Laboratory data

compound & method & density [g/cm³] \\
\hline
PbWO4 (raspite, specific gravity, natural mineral, 298 K) & experiment & 8.5 \\
ZrC (face-centered cubic, theoretical density) & experiment & 6.6 \\
KCl0.613Br0.387 (298 K) & experiment & 2.3 \\
Mg2(CO3)(HBO3)(H2O)5 (canavesite) & experiment & 1.8 \\
SbI3 (rhombohedral, 298 K) & experiment & 4.9 \\
Ta (bcc, marked uncertain, 298 K) & experiment & 17 \\
Ta6Cl15 & experiment & 5.1 \\
CeO2 (Fm-3m, fluorite) & experiment & 7.1 \\
Sr(BrO3)2(H2O) & experiment & 3.8 \\
SiC (moissanite) & experiment & 3.2 \\
Ca2Al(OH)6Cl0.5(SO4)0.25(H2O)2.5 (R-3, Kuzel's salt) & experiment & 2 \\
CoSeO3(H2O)2 (P21/c, cobaltomenite, calculated from X-ray cell) & experiment & 3.4 \\
In2VO5 (Pnma) & experiment & 6.5 \\
HfB2 (theoretical specific gravity) & experiment & 11 \\
Ho (hexagonal) & experiment & 8.8 \\
U0.8Pu0.2O2 (Fm-3m, fluorite, theoretical density) & experiment & 11 \\